Values from experiment

Task: give the experimental result for SiC (84R).
Answer: density 3.21 g/cm³

Q: What density has been measured for BaO (Fm-3m, halite, calculated from molar volume)?
A: 6.09 g/cm³.

Q: What density has been measured for MgSiO3 (perovskite, magnesium end-member, 298 K)?
A: 4.1 g/cm³.

Task: give the experimental result for MoC (298 K).
Answer: density 9.15 g/cm³

Q: What density has been measured for SrAl3(PO4)(HPO4)(OH)6 (hamlinite)?
A: 3.2 g/cm³.

Q: What density has been measured for ZrO2 (293 K)?
A: 5.75 g/cm³.

Q: What density has been measured for MgCu2 (200 K)?
A: 5.7924 g/cm³.

Task: give the experimental result for Sc2O3.
Answer: density 3.88 g/cm³

Q: What density has been measured for VB?
A: 5.6 g/cm³.

Task: give the experimental result for NaFe(SO4)2(H2O)6 (amarillite, calculated from X-ray cell).
Answer: density 2.223 g/cm³

Task: give the experimental result for Ag (relative density).
Answer: density 10.5 g/cm³

Task: give the experimental result for Be (specific gravity).
Answer: density 1.85 g/cm³

Q: What density has been measured for (NPBr2)3 (Pnma)?
A: 3.182 g/cm³.

Q: What density has been measured for Ti0.9V0.1C0.4H0.95 (fcc)?
A: 4.517 g/cm³.

Task: give the experimental result for Er2SiO5.
Answer: density 6.8 g/cm³

Task: give the experimental result for NH4I (Fm-3m, rock-salt (B1)).
Answer: density 2.515 g/cm³

Task: give the experimental result for SiC (ceramic, hot pressed).
Answer: density 3.2 g/cm³

Q: What density has been measured for Mo (Im-3m, polycrystal, bcc)?
A: 10.154 g/cm³.

Task: give the experimental result for SiC.
Answer: density 3.208 g/cm³

Q: What density has been measured for Fe(SO4)(OH)(H2O)3 (amarantite)?
A: 2.286 g/cm³.

Task: give the experimental result for LaB4 (tetragonal, theoretical density).
Answer: density 5.4 g/cm³

Task: give the experimental result for K2Pd3SnS6 (powder, hexagonal).
Answer: density 4.16 g/cm³

Q: What density has been measured for C (Fd-3m, diamond, type IIa)?
A: 3.51 g/cm³.

Task: give the experimental result for Pr (α, hexagonal, 293 K).
Answer: density 6.782 g/cm³

Task: give the experimental result for CsAl(SO4)2(H2O)12 (293 K).
Answer: density 1.978 g/cm³

Task: give the experimental result for AgSbTe2 (composition may be Ag19Sb29Te52).
Answer: density 7.12 g/cm³

Q: What density has been measured for Mo (metal fibre)?
A: 10.2 g/cm³.

Task: give the experimental result for CsCeGeS4 (orthorhombic, calculated from X-ray cell).
Answer: density 3.954 g/cm³

Task: give the experimental result for ZnO (whisker).
Answer: density 5.78 g/cm³

Q: What density has been measured for Ba(Tm0.5Nb0.5)O3 (perovskite-type)?
A: 7.066 g/cm³.

Q: What density has been measured for BeB12 (powder, tetragonal, filled boron-I type)?
A: 2.36 g/cm³.

Q: What density has been measured for Na3Mg(PO4)(CO3) (bradleyite)?
A: 2.725 g/cm³.